Table 4. Band gap of some solids
Material	Eg (eV)
PbTl2	0
dicalcium plumbide	0.46